- Be (moderate-temperature value): Debye temperature (experimental) 1000 K
- Fe2SiO4 (Fd-3m, spinel (γ), mean over 350-700 K, from heat capacity, calorimetric, 350 to 700 K): Debye temperature (experimental) 781 K
- KBr (Fm-3m, NaCl type, diffraction, 298 K): Debye temperature (experimental) 162 K
- MnO (elastic, 400 K): Debye temperature (experimental) 527 K
- Cu (low-temperature limit, calorimetric): Debye temperature (experimental) 345 K
- N2 (solid, determined at T near half the Debye temperature, calorimetric): Debye temperature (experimental) 70 K
- ThFe4As12 (Im-3, filled skutterudite, fit below 10 K with an added Einstein term, calorimetric): Debye temperature (experimental) 373 K
- CdGeAs2 (I-42d, chalcopyrite, extrapolated to 0 K, calorimetric): Debye temperature (experimental) 240.9 K
- Sb: Debye temperature (experimental) 211.15 K
- C (Fd-3m, diamond, from low-temperature T^3 heat capacity, calorimetric): Debye temperature (experimental) 2230 K
- CsBr (Pm-3m, CsCl structure, from room-temperature elastic constants, elastic, 298 K): Debye temperature (experimental) 149 K
- Cd (approximate value): Debye temperature (experimental) 175 K
- Ba8Au5.59Si40.41 (type-I clathrate, calorimetric): Debye temperature (experimental) 371 K
- Ti (for T near half the Debye temperature, calorimetric): Debye temperature (experimental) 355 K
- Cs (from specific heat at T near half the Debye temperature, calorimetric): Debye temperature (experimental) 45 K
- Nb (limit at 0 K, elastic): Debye temperature (experimental) 276.2 K
- Al (extrapolated to 0 K, elastic, 0 K): Debye temperature (experimental) 428.2 K
- Pb (fcc): Debye temperature (experimental) 105 K
- Mo (low-temperature limit, calorimetric): Debye temperature (experimental) 425 K
- Al (extrapolated to infinite temperature): Debye temperature (experimental) 419 K
- YB66 (Fm-3c, preliminary, calorimetric): Debye temperature (experimental) 1200 K
- UN: Debye temperature (experimental) 366 K
- Zr (mostly from very low temperature heat capacity, calorimetric): Debye temperature (experimental) 291 K
- B (at T about half the Debye temperature, calorimetric): Debye temperature (experimental) 1220 K